Experiments find that ScPO4(H2O)2 (P21/c, kolbeckite, measured specific gravity) has a density of 2.4 g/cm³. Experiments find that Sr2MnUO6 (distorted perovskite, from lattice constant) has a density of 6.6 g/cm³. Experiments find that CoCl2(H2O)6 (given as relative density, 298 K) has a density of 1.9 g/cm³. Experiments find that BC5 (cubic, diamond-like) has a density of 3.3 g/cm³. Experiment gives TlBr0.42I0.58 (CsCl type) a density of 7.4 g/cm³. Experiments find that Al (99.99% pure, annealed) has a density of 2.7 g/cm³. Experiments find that Bi2Te3 (R-3m, X-ray density from measured cell dimensions, ideal stoichiometry) has a density of 7.9 g/cm³. Experiment gives BeSiN2 (P63mc, wurtzite) a density of 3.1 g/cm³. Experiments find that Na5Al3F14 (chiolite) has a density of 3 g/cm³. Experiment gives Nb5Si3 (β, tetragonal, from X-rays) a density of 7.2 g/cm³. Experiment gives TiC a density of 4.8 g/cm³. Experiment gives SiC (whisker, given as specific gravity, 298 K) a density of 3.2 g/cm³. Experiment gives Bi2O3 (P-421c, β, metastable phase) a density of 9.2 g/cm³. Experiment gives Lu (hcp (α), 293 K) a density of 9.8 g/cm³. Experiment gives ZrO2 (ceramic, sintered, approximate, 298 K) a density of 6 g/cm³. Experiment gives Ta6S a density of 15 g/cm³.